Values from experiment

HF (orthorhombic) | experimental | unit cell a = 3.42 Å, b = 4.32 Å, c = 5.41 Å
LiNi0.5Mn1.5O4 (spinel, superstructure on octahedral sites) | experimental | unit cell a = 8.17 Å